Q: What density has been measured for As (α, 293 K)?
A: 5780 kg/m³.

Task: give the experimental result for Al2TiO5 (pseudobrookite).
Answer: density 3700 kg/m³

Q: What density has been measured for Al (A5L conductor grade)?
A: 2700 kg/m³.

Q: What density has been measured for MgO (Fm-3m, periclase)?
A: 3583 kg/m³.

Q: What density has been measured for Al2S3 (wurtzite)?
A: 2550 kg/m³.

Task: give the experimental result for ThC.
Answer: density 10670 kg/m³

Q: What density has been measured for (ZrO2)0.8(Y2O3)0.2 (cubic)?
A: 5760 kg/m³.

Task: give the experimental result for ThO2 (fcc, theoretical density, 298 K).
Answer: density 10000 kg/m³

Q: What density has been measured for Ni (film, electrodeposited coating)?
A: 8907 kg/m³.

Q: What density has been measured for AgI (hexagonal, 293 K)?
A: 5683 kg/m³.

Task: give the experimental result for Zn (solid at melting point, 693 K).
Answer: density 6835 kg/m³

Task: give the experimental result for Tb.
Answer: density 8219 kg/m³

Q: What density has been measured for La0.7Sr0.3CrO3 (from lattice constants, 298 K)?
A: 6334 kg/m³.

Task: give the experimental result for Co (99% Co, 298 K).
Answer: density 8840 kg/m³

Q: What density has been measured for Ir (1000 K)?
A: 22140 kg/m³.

Task: give the experimental result for As (gray, rhombohedral, 293 K).
Answer: density 5720 kg/m³

Q: What density has been measured for Sb (rhombohedral, solid at the melting point, 904 K)?
A: 6535 kg/m³.

Task: give the experimental result for Ni (polycrystal, commercial-purity Nickel 200).
Answer: density 8900 kg/m³

Task: give the experimental result for Fe0.661Ni0.339 (composition converted from weight %, 293.15 K).
Answer: density 8130 kg/m³

Q: What density has been measured for Cu(NO3)2(H2O)6 (298 K)?
A: 2074 kg/m³.

Task: give the experimental result for LiNO3.
Answer: density 2310 kg/m³

Q: What density has been measured for Fe78B13Si9 (amorphous, annealed at 653 K for 7.2 ks)?
A: 7195 kg/m³.

Task: give the experimental result for Fe (293 K).
Answer: density 7898 kg/m³

Q: What density has been measured for W (β-W)?
A: 18900 kg/m³.

Q: What density has been measured for C (graphite, near eutectic temperature with iron)?
A: 2110 kg/m³.

Q: What density has been measured for Ge (293 K)?
A: 5303 kg/m³.

Q: What density has been measured for K2O?
A: 2320 kg/m³.

Q: What density has been measured for W (1200 K)?
A: 19050 kg/m³.

Task: give the experimental result for Cu (98-99.9% pure, 273.15 K).
Answer: density 8930 kg/m³

Q: What density has been measured for Mg1.834Fe0.166SiO4 (Pnma, olivine)?
A: 3324 kg/m³.

Task: give the experimental result for ZnO (hexagonal).
Answer: density 5680 kg/m³

Q: What density has been measured for Mg (293 K)?
A: 1746 kg/m³.